{"formula": "BaO (cubic)", "source": "measured", "unit cell": "a = 5.539 Å"}
{"formula": "Bi0.67Bi6S8Cl4 (R-3, supercell from Bi ordering)", "source": "measured", "unit cell": "a = 19.8 Å, c = 12.36 Å"}
{"formula": "GeAs2 (orthorhombic)", "source": "measured", "unit cell": "a = 3.721 Å"}
{"formula": "Ni0.631Sn0.369 (P63/mmc, Ni3Sn2 HT, InNi2 type, composition from microprobe)", "source": "measured", "unit cell": "a = 4.13 Å, c = 5.204 Å"}
{"formula": "Na2Pt(CN)4Br2(H2O)2", "source": "measured", "unit cell": "a = 11.949 Å, b = 15.124 Å, c = 6.487 Å"}
{"formula": "HgS (cinnabar)", "source": "measured", "unit cell": "a = 4.16 Å, c = 9.54 Å"}
{"formula": "NbC0.83 (Fm-3m, disordered cubic)", "source": "measured", "unit cell": "a = 4.458 Å"}
{"formula": "Rb2Cd2(SO4)3 (II, 123 K)", "source": "measured", "unit cell": "a = 10.348 Å, b = 10.343 Å, c = 10.348 Å"}